La3SnGa5O14 is a wide-gap material whose band gap is 4.6 eV. It takes about 2.3 eV to lift an electron across the band gap of GeFe2O4. The band gap in ZnMoO4 amounts to around 3.22 eV. The conduction band of SrBi2Ta2O9 lies 4.0 eV above its valence band.